Experimental results

composition	thermal conductivity (lab-measured) [W/(m K)]
Al (100 K)	302
Y3Al5O12 (ceramic, 298 K)	10.6
Fe0.995Ni0.005Si2 (Cmce, polycrystal, β, 96.2% dense, arc-melted and heat-treated, 300 K)	8.57
Al2O3 (ceramic, 99.5% purity, density 3.89 g/cm3, 293 K)	35.6
(Ca2CoO3.34)0.614CoO2 (polycrystal, Ca3Co4O9 (Co349) misfit-layered, 300 K)	0.98
Tl3AsSe3 (hexagonal, 300 K)	0.35
H2 (solid, para with 0.5% ortho, 4 K)	200
Ag0.9Cd0.1 (293 K)	150
MgO (ceramic, 773 K)	16
Mg3Sb2 (polycrystal, 1.8e+18 carriers per cm³, lattice part, ball milled, spark plasma sintered, 298 K)	1.4
MgO (zero porosity, 373 K)	35.85
CeOs4P12 (Im-3, 5e+19 carriers per cm³, filled skutterudite, LaFe4P12 type, p-type, as-grown, 298 K)	10.5